{"formula": "ZnO (at 589 nm, zincite, single value listed)", "source": "experimental", "refractive index": 2.01}